[measured] Pb3Mn3TeP2O14 (trigonal): unit cell = a = 8.48 Å